Experimental results

Ti (99.94% purity, mean value) by measurement -> linear thermal expansion coefficient 8.4 10⁻⁶/K
Ni75Al18Ti7 (293 to 1273 K) by measurement -> linear thermal expansion coefficient 13 10⁻⁶/K
LiCaAlF6 (trigonal, along a) by measurement -> linear thermal expansion coefficient 22 10⁻⁶/K
FeO (mean) by measurement -> linear thermal expansion coefficient 12 10⁻⁶/K
Al(OH)3 (gibbsite, maximum principal value, from measured tensor, along principal axis I in (010)) by measurement -> linear thermal expansion coefficient 38 10⁻⁶/K
MnTe (P63/mmc, α, NiAs type, mean over range up to 1291 K, along a) by measurement -> linear thermal expansion coefficient 21 10⁻⁶/K
Al (polycrystal, 99.992% Al, wrought, 293 to 373 K) by measurement -> linear thermal expansion coefficient 24 10⁻⁶/K
Al6Si2O13 (mullite, mean linear coefficient, 273 to 1273 K) by measurement -> linear thermal expansion coefficient 5.3 10⁻⁶/K
V2AlC (along a) by measurement -> linear thermal expansion coefficient 9.1 10⁻⁶/K
Fe0.7325Al0.2675 (15 wt% Al, well-annealed, provisional value, 600 K) by measurement -> linear thermal expansion coefficient 16 10⁻⁶/K
AgCuSe (orthorhombic, along c, 295 to 373 K) by measurement -> linear thermal expansion coefficient -6.1 10⁻⁶/K
SiO2 (β-cristobalite) by measurement -> linear thermal expansion coefficient 3.1 10⁻⁶/K
Te (polycrystal, trigonal, 293 K) by measurement -> linear thermal expansion coefficient 17 10⁻⁶/K
CaF2 (278.7 K) by measurement -> linear thermal expansion coefficient 19 10⁻⁶/K
Be (473 K) by measurement -> linear thermal expansion coefficient 16 10⁻⁶/K
ZrSiO4 (zircon, along c) by measurement -> linear thermal expansion coefficient 6.2 10⁻⁶/K